Measured properties

Zn4(BO2)6Se (sodalite type) by measurement -> unit cell a = 7.68 Å
SmDy2S4 (I-43d, Th3P4 type) by measurement -> unit cell a = 8.438 Å
HAl(UO2)4(PO4)4(H2O)16 (sabugalite, tetragonal) by measurement -> unit cell c = 19.22 Å
LuFe4B (P6/mmm, CeCo4B type, 298 K) by measurement -> unit cell c = 6.984 Å
Dy3Sc2Al3O12 (Ia-3d) by measurement -> unit cell a = 12.36 Å
Ce3Co0.5SnS7 (hexagonal) by measurement -> unit cell a = 10.171 Å, c = 5.984 Å
(NH4)8P8O24(H2O)3 by measurement -> unit cell a = 24.27 Å, b = 6.7 Å, c = 20.59 Å
Ni0.625Si0.375 (θ (hexagonal)) by measurement -> unit cell a = 3.836 Å, c = 4.948 Å
MoBe12 (I4/mmm, ThMn12 type) by measurement -> unit cell a = 7.271 Å, c = 4.234 Å
Ca2H(PO4)(SO4)(H2O)4 (powder, ardealite, monoclinic angle taken from gypsum) by measurement -> unit cell a = 5.68 Å, c = 6.29 Å
Sb2S3 (stibnite, 298 K) by measurement -> unit cell a = 11.25 Å, b = 11.33 Å, c = 3.84 Å
Ti (P6/mmm, ω) by measurement -> unit cell a = 4.63 Å, c = 2.81 Å
LaGe0.2Al1.8 (P6/mmm, AlB2 type, approximate composition, end of homogeneity range) by measurement -> unit cell a = 4.4 Å, c = 4.4 Å
ZrSi2 (C49, ZrSi2 type) by measurement -> unit cell a = 3.72 Å, b = 14.69 Å, c = 3.66 Å
Cu2S (high-temperature cubic, 738 K) by measurement -> unit cell a = 5.725 Å
Si (cubic, powder diffraction standard, 298 K) by measurement -> unit cell a = 5.431 Å
KCoF3 (perovskite, cubic or pseudocubic perovskite cell) by measurement -> unit cell a = 4.069 Å
Mg1.4Fe1.2Sn0.4O4 (Fd-3m, spinel) by measurement -> unit cell a = 8.503 Å
CaBi4Ti4O15 (Aurivillius, m = 4) by measurement -> unit cell a = 5.423 Å, b = 5.402 Å, c = 40.593 Å
(Eu0.67Ce0.33)2(Ba0.67Eu0.33)2Cu3O8.54 (powder, tetragonal; oxygen content approximate, from refined site occupancies) by measurement -> unit cell a = 3.85 Å, c = 28.46 Å
K2(UO2)2V2O8(H2O)3 (carnotite) by measurement -> unit cell a = 10.47 Å, b = 8.41 Å, c = 6.91 Å
La0.9Ce0.1Ni5 (P6/mmm, CaCu5 type) by measurement -> unit cell a = 5.002 Å, c = 3.993 Å
Y2Be2Si2O8(OH)2 (hingganite-(Y), gadolinite type, synthetic) by measurement -> unit cell a = 9.861 Å, b = 7.605 Å, c = 4.72 Å
MgZn2 (hexagonal) by measurement -> unit cell c = 8.49 Å